Laboratory data

As measured, Al (ideal, residual resistivity subtracted, 273 K) is found to have a resistivity of 2.44 μΩ cm. As measured, Fe0.311Ni0.689 (30 wt% Fe, 300 K) is found to have a resistivity of 17.7 μΩ cm. Cu (polycrystal, 900 K) was studied experimentally, and its resistivity equals 6.041 μΩ cm. As measured, Zr (ideal, residual resistivity subtracted, 295 K) is found to have a resistivity of 42.4 μΩ cm. As measured, Pu0.965Ga0.035 (δ, 673 K) is found to have a resistivity of 108 μΩ cm. CrB2 (probably sintered sample, 298 K) was studied experimentally, and its resistivity equals 57 μΩ cm. As measured, Ag (99.9% Ag, 113 K) is found to have a resistivity of 0.56 μΩ cm. PtSi (film, co-sputtered, annealed at ≤1000 C) was studied experimentally, and its resistivity equals 35 μΩ cm. Ga (residual resistivity subtracted, 150 K) was studied experimentally, and its resistivity equals 6.8 μΩ cm. Cr (annealed and electrodeposited, 293 K) was studied experimentally, and its resistivity equals 13 μΩ cm. Rh (973 K) was studied experimentally, and its resistivity equals 20 μΩ cm. Ni (99% pure) was studied experimentally, and its resistivity equals 8 μΩ cm. As measured, Re (293 K) is found to have a resistivity of 16.9 μΩ cm. Fe0.924Si0.076 (nominal 4% Si by weight) was studied experimentally, and its resistivity equals 60 μΩ cm. Nb (Im-3m, bcc, 373 K) was studied experimentally, and its resistivity equals 19.18 μΩ cm. As measured, Ag0.99Pd0.01 (400 K) is found to have a resistivity of 2.66 μΩ cm. As measured, Bi2.2Sr1.8Ca1.05Cu1.8705Li0.2795O8 (in the basal plane, 125 K) is found to have a resistivity of 135 μΩ cm. As measured, Pt (1773 K) is found to have a resistivity of 55.4 μΩ cm. As measured, Pt (film, electrodeposited, 273 K) is found to have a resistivity of 9.83 μΩ cm. As measured, TiC (ceramic) is found to have a resistivity of 62.5 μΩ cm. Ce (ideal, residual resistivity subtracted, 273 K) was studied experimentally, and its resistivity equals 79 μΩ cm. Mg (hexagonal, electrical conductivity, in the basal plane, 273 K) was studied experimentally, and its resistivity equals 4.22 μΩ cm. Pd was studied experimentally, and its resistivity equals 10.1 μΩ cm. As measured, Co90Zr9Cr1 (film) is found to have a resistivity of 95 μΩ cm.